composition, source, Néel temperature [K]
GdPb3 (in 6.5 kOe field), lab-measured, 17
CrN (distorted cubic), lab-measured, 273